Values from experiment

Task: give the experimental result for Mo (calorimetric).
Answer: Debye temperature 455 K

Task: give the experimental result for Cr (from elastic constants, T to 0 K, elastic).
Answer: Debye temperature 590 K

Task: give the experimental result for W (Debye fit where heat capacity is half the Dulong-Petit value, calorimetric).
Answer: Debye temperature 310 K

Task: give the experimental result for UB12 (diffraction).
Answer: Debye temperature 740 K

Task: give the experimental result for V2O3 (R-3c, α-Al2O3 type (trigonal), from Hill average moduli, elastic, 273 K).
Answer: Debye temperature 621.3 K

Task: give the experimental result for Fe3O4 (magnetite, elastic).
Answer: Debye temperature 633 K

Q: What Debye temperature has been measured for Ta (bcc)?
A: 236 K.

Q: What Debye temperature has been measured for Ni75Al19Nb6 (Leibfried method, elastic)?
A: 464 K.

Q: What Debye temperature has been measured for Ca (Fm-3m, fcc)?
A: 220 K.

Q: What Debye temperature has been measured for Ar (solid, from elastic constants extrapolated to 0 K, elastic, 0 K)?
A: 90.5 K.

Q: What Debye temperature has been measured for InSb (limit at 0 K, calorimetric)?
A: 200 K.

Task: give the experimental result for Ba8Al16Ge30 (flux-grown, diffraction).
Answer: Debye temperature 293 K

Task: give the experimental result for Nb0.6Mo0.4 (Im-3m, bcc, calorimetric).
Answer: Debye temperature 371 K

Task: give the experimental result for Cd (P63/mmc, hcp).
Answer: Debye temperature 150 K

Task: give the experimental result for Sn (white, elastic, 0 K).
Answer: Debye temperature 202 K

Q: What Debye temperature has been measured for RbBr (from measurements near half the Debye temperature)?
A: 149 K.